Laboratory data

composition	magnetic order (measured)
MnAl (P4/mmm, τ, CuAu type, metastable phase)	ferromagnetic
MoBr3	antiferromagnetic